Reported measurements

By experiment, one obtains for DyIr3B2 (ErIr3B2 type) a unit cell of a = 5.437 Å, b = 9.393 Å, c = 3.106 Å.

Measurements on Zn(N3)2(H2O)2.5 yield a unit cell of a = 9.962 Å, b = 5.948 Å, c = 10.184 Å.

Measurements on Mg2Ga (hexagonal) yield a unit cell of a = 7.794 Å, c = 6.893 Å.

By experiment, one obtains for Sm12Ga4Sb23 (orthorhombic) a unit cell of a = 4.213 Å, b = 19.12 Å, c = 26.099 Å.

By experiment, one obtains for ZnSe (F-43m, zincblende, 300 K) a unit cell of a = 5.67 Å.

Measurements on Nb0.445N0.555 (film, tetragonal, Nb film nitrided in ammonia) yield a unit cell of a = 6.873 Å, c = 4.298 Å.

Measurements on Yb0.35Tm0.65S (Fm-3m, film, NaCl type) yield a unit cell of a = 5.51 Å.

By experiment, one obtains for PdH0.008 (Fm-3m, α (fcc Pd lattice), 293 K) a unit cell of a = 3.894 Å.

Measurements on Sr(Zn0.5W0.5)O3 (tetragonal) yield a unit cell of a = 7.92 Å, c = 8.01 Å.

Measurements on Na0.69Ca0.31Al1.31Si2.69O8 (plagioclase (andesine, low)) yield a unit cell of a = 8.171 Å, b = 12.846 Å, c = 7.129 Å.

Measurements on Y5Ge3 (P63/mcm, D8_8) yield a unit cell of a = 8.49 Å, c = 6.36 Å.

Measurements on MgFe2O4 (Fd-3m, H1_1 (spinel type)) yield a unit cell of a = 8.38 Å.

Measurements on Ba0.8Nb5O8 (P4/m) yield a unit cell of a = 6.608 Å, c = 4.107 Å.

Measurements on BaWO4 (tetragonal) yield a unit cell of a = 5.614 Å, c = 12.715 Å.

By experiment, one obtains for Al2TiO5 (powder, orthorhombic) a unit cell of c = 9.638 Å.

Measurements on Cs0.35Al0.35Si2.65O6 (bikitaite framework) yield a unit cell of a = 7.359 Å, b = 5.033 Å.